Q: What density has been measured for HBO2 (metaborite, cubic)?
A: 2.47 g/cm³.